## MnAs (P63/mmc, NiAs type)
Experimental results
saturation magnetisation: 0.79 T

## Y3Fe4.98Si0.02O12 (Ia-3d, garnet, 293 K)
Experimental results
saturation magnetisation: 0.175 T